How wide is the band gap in TlSbS2? It's 1.56 eV.

The valence and conduction bands of CuAlS2 are separated by around 3.5 eV.